{"formula": "W (at 1270 nm, polished mirror, 298 K)", "source": "experimental", "reflectance [%]": 70}
{"formula": "PbSO4 (anglesite, polished section, visible light)", "source": "experimental", "reflectance [%]": 9.5}
{"formula": "Si3N4 (amorphous, at 206.6 nm)", "source": "experimental", "reflectance [%]": 19}
{"formula": "FeS2 (Pnnm, polycrystal, at 400 nm, marcasite, mean over grains, unpolarised, in air)", "source": "experimental", "reflectance [%]": 40.2}